{"formula": "SiC (P63mc, 6H)", "source": "experimental", "cohesive energy [eV per atom]": 6.34}
{"formula": "I (atomisation enthalpy from standard state)", "source": "experimental", "cohesive energy [eV per atom]": 1.114}
{"formula": "InP", "source": "experimental", "cohesive energy [eV per atom]": 3.48}
{"formula": "Tl (sublimation energy)", "source": "experimental", "cohesive energy [eV per atom]": 1.8}
{"formula": "NaCl", "source": "experimental", "cohesive energy [eV per atom]": 3.28}
{"formula": "BN (hexagonal)", "source": "experimental", "cohesive energy [eV per atom]": 6.6}
{"formula": "Mg (standard sublimation enthalpy)", "source": "experimental", "cohesive energy [eV per atom]": 1.52}
{"formula": "As (0 K)", "source": "experimental", "cohesive energy [eV per atom]": 3}
{"formula": "Cr (sublimation energy)", "source": "experimental", "cohesive energy [eV per atom]": 4.1}
{"formula": "ZrC (Fm-3m, NaCl type)", "source": "experimental", "cohesive energy [eV per atom]": 7.79}
{"formula": "Ru (sublimation energy)", "source": "experimental", "cohesive energy [eV per atom]": 6.615}
{"formula": "B", "source": "experimental", "cohesive energy [eV per atom]": 5.77}
{"formula": "B (tabulated as surface binding energy, taken equal to cohesive energy)", "source": "experimental", "cohesive energy [eV per atom]": 5.77}
{"formula": "Th", "source": "experimental", "cohesive energy [eV per atom]": 6.2}
{"formula": "Pb (standard sublimation enthalpy)", "source": "experimental", "cohesive energy [eV per atom]": 2.02}
{"formula": "Co (ε (hcp))", "source": "experimental", "cohesive energy [eV per atom]": 4.39}
{"formula": "LaMnO3 (perovskite)", "source": "experimental", "cohesive energy [eV per atom]": 6.084}
{"formula": "Tm", "source": "experimental", "cohesive energy [eV per atom]": 2.6}
{"formula": "KCl", "source": "experimental", "cohesive energy [eV per atom]": 3.2}
{"formula": "KCl (Fm-3m, NaCl structure)", "source": "experimental", "cohesive energy [eV per atom]": 3.23}
{"formula": "N2 (solid)", "source": "experimental", "cohesive energy [eV per atom]": 4.918}
{"formula": "Ho (P63/mmc, hcp)", "source": "experimental", "cohesive energy [eV per atom]": 3.14}
{"formula": "ZrO2", "source": "experimental", "cohesive energy [eV per atom]": 7.573}
{"formula": "K", "source": "experimental", "cohesive energy [eV per atom]": 0.9}
{"formula": "K (bcc, sublimation energy)", "source": "experimental", "cohesive energy [eV per atom]": 0.98}
{"formula": "Ti (heat of atomization)", "source": "experimental", "cohesive energy [eV per atom]": 4.87}
{"formula": "O (solid, 0 K)", "source": "experimental", "cohesive energy [eV per atom]": 2.54}
{"formula": "I2 (enthalpy of atomization)", "source": "experimental", "cohesive energy [eV per atom]": 1.1}
{"formula": "F (solid, heat of atomization of the solid at its melting point)", "source": "experimental", "cohesive energy [eV per atom]": 0.854}
{"formula": "Si", "source": "experimental", "cohesive energy [eV per atom]": 4.67}
{"formula": "Ir (0 K)", "source": "experimental", "cohesive energy [eV per atom]": 6.94}
{"formula": "VC (Fm-3m, NaCl type)", "source": "experimental", "cohesive energy [eV per atom]": 6.875}